Reported measurements

composition, source, density [g/cm³]
Ga2Te3 (413 K), measured, 5.472
Ba5Si8O21 (Eu-doped), measured, 3.93
CuCl2(H2O)2 (orthorhombic), measured, 2.54
"NaCl (halite, from specific gravity)", measured, 2.16
Ca3Fe2Si3O12 (andradite), measured, 3.85
Bi2Pb2O5, measured, 9
"CaMgSi2O6 (diopside, from specific gravity, natural gem material)", measured, 3.29
"Co (ε, 298 K)", measured, 8.9
RhSb2, measured, 8.85
"FeAl2O4 (hercynite, spinel, 298 K)", measured, 4.28
"Na2Fe2Ti6O16 (C2/m, freudenbergite, calculated from X-ray cell)", measured, 3.97
"Mn7SbAsO12 (Imma, manganostibite, X-ray density for ideal formula)", measured, 5.14